Measured properties

formula	elastic constant C11 (lab-measured) [GPa]
SiO2 (α, 298 K)	86.6
Ni (magnetically saturated)	253
W (bcc)	517
GaAs (F-43m, zincblende)	118
RbI (cubic, 260 K)	26.5
Pb3MgNb2O9 (298 K)	167
AlSb (300 K)	89.4
AlPO4 (berlinite)	64